composition, source, Young's modulus [GPa]
"Al2O3 (ceramic, nominal, density 3.69 g/cm3, not fully dense)", experimental, 300
"Fe (whisker, along its axis, 298 K)", experimental, 196
GdB4, experimental, 380
Ag (>99% purity), experimental, 76